Laboratory data

Measurements on C (Fd-3m, diamond, p-type, with Au) yield a Schottky barrier for holes of 1.57 eV.
By experiment, one obtains for Si (p-type, from photodiode infrared response, with PtSi) a Schottky barrier for holes of 0.208 eV.